| Crystal | $E_g$ (eV) |
|---|---|
| SrEr₂S₄ | 3.54 |
| Sr₃Ti₂O₇ | 3.2 |